Reported measurements

According to lab measurements, Y (293 K) has a thermal conductivity of 15 W/(m K).
According to lab measurements, HfC (cubic face-centered) has a thermal conductivity of 29 W/(m K).
According to lab measurements, PbTe (bulk) has a thermal conductivity of 3.5 W/(m K).
According to lab measurements, Cu3AsSe4 (sphalerite) has a thermal conductivity of 1.9 W/(m K).
According to lab measurements, NH4H2PO4 (along c, 315 K) has a thermal conductivity of 0.711 W/(m K).
In the laboratory, S (typical approximate value) shows a thermal conductivity of 0.22 W/(m K).
According to lab measurements, Ni (solid near melting point) has a thermal conductivity of 80 W/(m K).
According to lab measurements, Yb (Fm-3m, fcc) has a thermal conductivity of 39 W/(m K).
According to lab measurements, Y2O3 (300 K) has a thermal conductivity of 13.5 W/(m K).
According to lab measurements, BeO (308.2 K) has a thermal conductivity of 282 W/(m K).
In the laboratory, C (Fd-3m, diamond, highest value for single crystals) shows a thermal conductivity of 2200 W/(m K).
According to lab measurements, Pd (Fm-3m, fcc, 293 K) has a thermal conductivity of 71.1 W/(m K).
In the laboratory, MgO (ceramic, dense, 373 K) shows a thermal conductivity of 37.68 W/(m K).
According to lab measurements, ZnSb (p-type, 373 K) has a thermal conductivity of 2.2 W/(m K).
According to lab measurements, SiC (973 K) has a thermal conductivity of 62.8 W/(m K).
In the laboratory, CaF2 (crystal with cracks, 298 K) shows a thermal conductivity of 9.71 W/(m K).
In the laboratory, I (provisional value, 386.8 K) shows a thermal conductivity of 0.375 W/(m K).
According to lab measurements, CoSi has a thermal conductivity of 19 W/(m K).
According to lab measurements, NaCl (Fm-3m, rock salt, 373 K) has a thermal conductivity of 4.849 W/(m K).
According to lab measurements, K (bcc, 294 K) has a thermal conductivity of 97.1 W/(m K).
In the laboratory, SnSe (polycrystal, 2.5e+18 carriers per cm³, n-type, 1% Sb-doped, sintered nanostructured, 823 K) shows a thermal conductivity of 0.31 W/(m K).
In the laboratory, Mg0.98Fe0.02SiO3 (enstatite) shows a thermal conductivity of 4.393 W/(m K).
In the laboratory, Nb0.8Co0.92Ni0.08Sb (half-Heusler, lattice part, 1123 K) shows a thermal conductivity of 1.7 W/(m K).
According to lab measurements, Cu0.67Zn0.24Al0.09 (Cu-25.9Zn-4.0Al by weight, 298 K) has a thermal conductivity of 120 W/(m K).
According to lab measurements, MgO (corrected to zero porosity, 373 K) has a thermal conductivity of 36 W/(m K).
In the laboratory, KCl (typical value, depends on purity and specimen size, 1 K) shows a thermal conductivity of 30 W/(m K).
According to lab measurements, Ni (commercial purity) has a thermal conductivity of 60.6 W/(m K).
According to lab measurements, Pb20Ge24Se56 (amorphous, bulk glass, 298 K) has a thermal conductivity of 0.341 W/(m K).
In the laboratory, Cu (annealed) shows a thermal conductivity of 385 W/(m K).
According to lab measurements, BiCuSeO (lattice part, undoped, 923 K) has a thermal conductivity of 0.32 W/(m K).
According to lab measurements, Y2O3 (colourless sample, 293 K) has a thermal conductivity of 12.5 W/(m K).
According to lab measurements, MgO (600 K) has a thermal conductivity of 21 W/(m K).